| compound | volume thermal expansion coefficient [10⁻⁶/K], experimental |
|---|---|
| Ni2SiO4 (Fd-3m, γ, spinel, 298 to 973 K) | 26.8 |